Reported measurements

Q: What thermal conductivity has been measured for Ag0.942Pt0.058 (10 wt% Pt)?
A: 1.42 W/(cm K).

Q: What thermal conductivity has been measured for Sb (solid at its freezing point, 904 K)?
A: 0.167 W/(cm K).